Laboratory data

CuFe6(PO4)4(OH)8(H2O)4 (at 589 nm, chalcosiderite, single listed index) | experimental | refractive index 1.84
P (tetragonal red (red P-IV), in the basal plane) | experimental | refractive index 2.72
Ca6MnBe4(SiO4)2(Si2O7)2(OH)2 (Pnma, at 589 nm, harstigite, greatest principal value) | experimental | refractive index 1.683
MgAl2O4 (spinel, mean index) | experimental | refractive index 1.727
Cr3Si (film, at 12398 nm, polycrystalline film) | experimental | refractive index 5.015
Ag3AsS3 (at 633 nm, proustite, along c) | experimental | refractive index 2.74
Zn2GeO4 (at 589 nm, in the basal plane) | experimental | refractive index 1.769
TlBr | experimental | refractive index 2.37
BN (ceramic, at 1e+06 nm, at 300 GHz, partly sample-dependent) | experimental | refractive index 2.14
NH4Eu(SO4)2(H2O)4 (n_y of biaxial crystal) | experimental | refractive index 1.549
Co(NH3)6Co(CO3)3 (least principal value) | experimental | refractive index 1.603
Na2B4O7(H2O)10 (at 589 nm, middle principal value, 298 K) | experimental | refractive index 1.469